| formula | resistivity [μΩ cm], experimental |
|---|---|
| RuO2 | 50 |